Experiment gives Ba2NaNb5O15 (293 K) a piezoelectric coefficient d15 of 32 pC/N. Experiment gives (Pb0.94Sr0.06)(Ti0.47Zr0.53)O3 (ceramic, perovskite, poled ceramic, 298 K) a piezoelectric coefficient d15 of 496 pC/N. Experiments find that Pb(Ti0.46Zr0.54)O3 (ceramic, rhombohedral perovskite, poled ceramic) has a piezoelectric coefficient d15 of 440 pC/N. Experiment gives Pb(Zn0.3333Nb0.6667)0.93Ti0.07O3 ([001]-poled, multidomain, effective 4mm symmetry, 298 K) a piezoelectric coefficient d15 of 176 pC/N. Experiments find that ZnO has a piezoelectric coefficient d15 of -12 pC/N. Experiments find that CdS (P63mc, greenockite) has a piezoelectric coefficient d15 of -11.91 pC/N. Experiments find that Pb(Mg0.24Nb0.48Ti0.28)O3 (perovskite, [001]-poled, polydomain, 4mm macroscopic symmetry, 298 K) has a piezoelectric coefficient d15 of 122 pC/N. Experiments find that BaTiO3 (ceramic, poled, ultrasonic frequency, 298 K) has a piezoelectric coefficient d15 of 260 pC/N. Experiment gives ZnO a piezoelectric coefficient d15 of -8.3 pC/N. Experiment gives K0.8Na0.2NbO3 (orthorhombic, [001]c-poled multidomain) a piezoelectric coefficient d15 of 93.7 pC/N. Experiment gives CdS a piezoelectric coefficient d15 of -13.98 pC/N. Experiment gives Pb(Zr0.52Ti0.48)O3 (ceramic, perovskite, poled ceramic, 298 K) a piezoelectric coefficient d15 of 494 pC/N. Experiments find that Pb(Zr0.52Ti0.48)O3 (ceramic, morphotropic phase boundary composition) has a piezoelectric coefficient d15 of 494 pC/N. Experiments find that Pb(Zn0.3333Nb0.6667)0.955Ti0.045O3 ([001]-poled, multidomain, effective 4mm symmetry, 298 K) has a piezoelectric coefficient d15 of 140 pC/N. Experiment gives PbMg0.24Nb0.48Ti0.28O3 (PMN-28%PT, orthorhombic-type constants) a piezoelectric coefficient d15 of 2070 pC/N. Experiments find that BaTiO3 (tetragonal) has a piezoelectric coefficient d15 of 647 pC/N.